## K0.95Li0.05Ta0.59Nb0.41O3
Lab-measured results
ferroelectric Curie temperature: 21.9 °C

## Fe3B7O13Cl (boracite)
Lab-measured results
ferroelectric Curie temperature: 330 °C